The gap in K₂SnAs₂S₆ amounts to 1.89 eV. The conduction band of Ag₂ZnSiS₄ lies 3.28 eV above its valence band. The conduction band of MnSb₂S₄ lies 1.0 eV above its valence band. Another example is Pb₄(BO₃)₂SO₄, with a gap of around 3.65 eV.